Palladium monosulfide (PdS) has a 1.6 eV gap. CaPd2As2 is a metal ($E_g$ = 0 eV).